Laboratory data

In the laboratory, Li2GeO3 (Cmc21, bridging oxygen, for Ge-O) shows a bond length of 1.811 Å.

According to lab measurements, Mo (Im-3m, bcc, for Mo-Mo, 298 K) has a bond length of 2.725 Å.

According to lab measurements, (NSCl)3 (for N-S) has a bond length of 1.605 Å.

According to lab measurements, TiSe (P63/mmc, NiAs type, for Ti-Se) has a bond length of 2.58 Å.

According to lab measurements, K2PbCu(NO2)6 (six equal Cu-N distances, for Cu-N) has a bond length of 2.11 Å.

In the laboratory, Rb1.75Pt(CN)4(H2O)1.5 (for Pt-Pt) shows a bond length of 2.94 Å.

According to lab measurements, BaFe12O19 (M-type hexaferrite, Fe 12k site to O5, for Fe-O) has a bond length of 1.932 Å.

In the laboratory, K2Tc2(SO4)4(H2O)2 (P-1, non-axial oxygen, for Tc-O) shows a bond length of 2.02 Å.

According to lab measurements, NdSBr (P21/c, monoclinic, mean of 4 Nd-S distances, for Nd-S) has a bond length of 2.8 Å.

In the laboratory, PdP2 (C2/c, monoclinic, shorter of two distances, for P-P) shows a bond length of 2.201 Å.

According to lab measurements, CdCe (Pm-3m, CsCl type, for Cd-Ce) has a bond length of 3.35 Å.

In the laboratory, Ru9Al3B8 (within boron zig-zag chain, for B-B) shows a bond length of 1.749 Å.

In the laboratory, Rb (Im-3m, bcc, for Rb-Rb, 77 K) shows a bond length of 4.86 Å.

In the laboratory, C (diamond, for C-C) shows a bond length of 1.5445 Å.

In the laboratory, Nd0.5Sr0.5MnO3 (long bond, charge-ordered state, for Mn-O, along [110], 10 K) shows a bond length of 2.021 Å.

According to lab measurements, CuPd (Pm-3m, CsCl type, for Cu-Pd) has a bond length of 2.59 Å.

According to lab measurements, MgTe (F-43m, sphalerite (B3), for Mg-Te) has a bond length of 2.78 Å.

According to lab measurements, RbIO3 (α, three short bonds, for I-O) has a bond length of 1.81 Å.

According to lab measurements, CuO (tenorite, shorter pair in CuO4 square plane, for Cu-O) has a bond length of 1.9472 Å.

In the laboratory, (NH4)2Cu(SO4)2(H2O)6 (Tutton salt, Cu-O(8), intermediate bond, for Cu-O, 203 K) shows a bond length of 2.041 Å.

In the laboratory, Au (foil, for Au-Au) shows a bond length of 2.88 Å.

According to lab measurements, NH4ReO1.5F3(H2O) (Fm-3m, cubic, for Re-F) has a bond length of 2.02 Å.

In the laboratory, CdS (shorter of two listed distances, for Cd-S) shows a bond length of 2.51 Å.

According to lab measurements, NaK2MnF6 (I4/mmm, four short bonds of distorted octahedron, for Mn-F) has a bond length of 1.86 Å.